Laboratory data

Experiment gives Fe0.95V0.05 (polycrystal, for V, 1273 to 1723 K) an activation energy of diffusion of 57 kcal/mol.
Experiment gives Cu (interdiffusion, small Pt content, for Pt, 1023 to 1348 K) an activation energy of diffusion of 56 kcal/mol.
Experiment gives TaC (reactive diffusion forming the carbide, for C, 2488 to 3018 K) an activation energy of diffusion of 99 kcal/mol.
Experiments find that Ni0.67Fe0.33 (for Fe, 1223 to 1473 K) has an activation energy of diffusion of 57 kcal/mol.
Experiments find that Cu (polycrystal, for Ge, 1113 to 1323 K) has an activation energy of diffusion of 44 kcal/mol.
Experiment gives Ir0.03W0.97 (α, interdiffusion; nonlinear Arrhenius plot, highest temperatures only, for Ir) an activation energy of diffusion of 170 kcal/mol.
Experiments find that Pd (for H) has an activation energy of diffusion of 5.2 kcal/mol.
Experiments find that Ti (polycrystal, β, for Fe, 1173 to 1873 K) has an activation energy of diffusion of 32 kcal/mol.